compound, source, electronic permittivity
"Te (wavelength 7-20 um, in the basal plane)", experimental, 23
"GaAs0.65Sb0.35 (film, 77 K)", experimental, 10.3
CaO (from n squared), experimental, 3.4
ZnSe (286 K), experimental, 5.75